Values from experiment

Q: What unit cell has been measured for Fe(NH3)6(BF4)2 (J1_1 (K2PtCl6 type))?
A: a = 11.36 Å.